Experimental results

K2PtF6 (powder, hexagonal) | experimental | unit cell a = 5.76 Å, c = 4.64 Å
NaVO3 (monoclinic) | experimental | unit cell a = 10.333 Å, b = 9.473 Å, c = 5.88 Å
Fe2SiS4 (orthorhombic) | experimental | unit cell a = 12.407 Å, b = 7.198 Å, c = 5.812 Å
Y0.45Ca0.55MnO3 (powder, orthorhombic perovskite) | experimental | unit cell a = 5.439 Å, b = 7.447 Å, c = 5.312 Å
UAl2Ge2 (cubic, partly disordered AuCu3 type) | experimental | unit cell a = 4.217 Å
Ti3O5 (λ) | experimental | unit cell b = 3.793 Å, c = 9.986 Å
NiO1.174 (bunsenite, cubic NaCl type, 54.0 at.% O, prepared at 500 C) | experimental | unit cell a = 4.184 Å
Mg(NH3)6(ClO4)2 (Fm-3m, K2PtCl6 type (J1_1)) | experimental | unit cell a = 11.55 Å
K2Ag2Sn2Se6 (tetragonal) | experimental | unit cell a = 8.173 Å, c = 20.278 Å
Cu3(MoO4)2(OH)2 (lindgrenite) | experimental | unit cell a = 5.613 Å, b = 14.03 Å, c = 5.405 Å
CsAg5Te3 (P42/mnm) | experimental | unit cell a = 14.67 Å, c = 4.6 Å
CsPaF6 (orthorhombic) | experimental | unit cell a = 6.14 Å, b = 12.56 Å, c = 8.06 Å